{"formula": "FeSi (P213, cubic FeSi-type)", "source": "measured", "unit cell": "a = 4.485 Å"}
{"formula": "BaPtSi3 (I4mm, BaNiSn3 type)", "source": "measured", "unit cell": "a = 4.401 Å, c = 10.013 Å"}
{"formula": "Mn3C (orthorhombic, Fe3C type)", "source": "measured", "unit cell": "a = 4.53 Å, b = 5.08 Å, c = 6.772 Å"}
{"formula": "CaTe (cubic)", "source": "measured", "unit cell": "a = 6.358 Å"}
{"formula": "MgO (powder, 294 K)", "source": "measured", "unit cell": "a = 4.211 Å"}
{"formula": "TiO2 (I41/amd, film, anatase, sol-gel, annealed at 773 K)", "source": "measured", "unit cell": "a = 3.78 Å, c = 9.511 Å"}
{"formula": "Ni4Na4(P4O12)3 (I-43d)", "source": "measured", "unit cell": "a = 14.446 Å"}
{"formula": "Pb (Fm-3m, fcc, 298 K)", "source": "measured", "unit cell": "a = 4.95 Å"}
{"formula": "Ba5Sb4 (Gd5Si4 type)", "source": "measured", "unit cell": "a = 9.012 Å, b = 17.823 Å, c = 9.041 Å"}
{"formula": "LiNi0.5Mn1.5O4 (disordered spinel, fully lithiated, cation-disordered)", "source": "measured", "unit cell": "a = 8.17 Å"}
{"formula": "LiErS2 (R-3m, α-NaFeO2 type)", "source": "measured", "unit cell": "a = 3.875 Å, c = 18.63 Å"}
{"formula": "LaPbBiOS3 (polycrystal, tetragonal)", "source": "measured", "unit cell": "a = 4.097 Å, c = 19.793 Å"}
{"formula": "Sr3PbO (Pm-3m, antiperovskite)", "source": "measured", "unit cell": "a = 5.15 Å"}
{"formula": "La6Al3.33Se14 (hexagonal Ce6Al3.33S14 type)", "source": "measured", "unit cell": "a = 10.43 Å, c = 6.21 Å"}
{"formula": "MgPr (CsCl type)", "source": "measured", "unit cell": "a = 3.888 Å"}
{"formula": "Na2Pb2La2W2Ti4V4O30 (powder, orthorhombic, 298 K)", "source": "measured", "unit cell": "a = 19.509 Å, b = 19.098 Å, c = 3.761 Å"}
{"formula": "CoCrO4 (orthorhombic)", "source": "measured", "unit cell": "a = 5.516 Å, b = 8.298 Å, c = 6.219 Å"}
{"formula": "Li5.47Cs2(OH)1.47(H2O)7.8Al6Si6O24 (P63, cancrinite type)", "source": "measured", "unit cell": "a = 12.416 Å, c = 4.97 Å"}
{"formula": "Mn2GeTe4 (orthorhombic)", "source": "measured", "unit cell": "c = 6.592 Å"}
{"formula": "GeS (orthorhombic B16)", "source": "measured", "unit cell": "a = 10.47 Å, b = 4.297 Å, c = 3.641 Å"}
{"formula": "LaRuSn3 (Pm-3n, polycrystal, Pr3Rh4Sn13 type)", "source": "measured", "unit cell": "a = 9.77 Å"}
{"formula": "LiBa2EuO4 (LiEu3O4 type)", "source": "measured", "unit cell": "a = 11.883 Å, b = 12.13 Å, c = 3.601 Å"}
{"formula": "SmCrB4 (298 K)", "source": "measured", "unit cell": "a = 5.993 Å, b = 11.61 Å, c = 3.511 Å"}
{"formula": "AlB2 (hexagonal)", "source": "measured", "unit cell": "c = 3.253 Å"}